composition	Young's modulus (lab-measured) [GPa]
Sm	55
Ag (along [100])	44
C (Fd-3m, film, diamond, CVD polycrystalline, typical value)	1000
Mg (polycrystal, 298 K)	44.28
LaB6	488
SiO2 (amorphous, fused silica, fibre)	72
Sc2O3 (873 K)	173
V (873 K)	117.6